{"formula": "Co0.25Fe2.75O4 (Fd-3m, spinel)", "source": "measured", "Curie temperature [°C]": 555}
{"formula": "Ni0.67Fe0.33 (fcc, maximum in Ni-Fe system, about 68% Ni by weight)", "source": "measured", "Curie temperature [°C]": 612}
{"formula": "Li0.5Fe1.25Cr1.25O4", "source": "measured", "Curie temperature [°C]": 214}
{"formula": "Gd2Co17", "source": "measured", "Curie temperature [°C]": 930}
{"formula": "CoMnO3 (ilmenite)", "source": "measured", "Curie temperature [°C]": 119}
{"formula": "Fe3O4 (magnetite, natural sample)", "source": "measured", "Curie temperature [°C]": 580}
{"formula": "Fe5Si3 (metastable phase)", "source": "measured", "Curie temperature [°C]": 90}
{"formula": "PtCo (permanent magnet material)", "source": "measured", "Curie temperature [°C]": 510}